CuTa2O6 is characterized by a gap of 2.4 eV.

The gap is 3.9 eV in CdTeO3, against 3.8 eV in Ba5Nb4O15.

NiAl2O4 ($E_g$ = 3.34 eV) is a wide-gap material.

For PbVO2(SeO3)F, the gap is 2.69 eV.

It takes 1.68 eV to lift an electron across the gap of AgCrO2.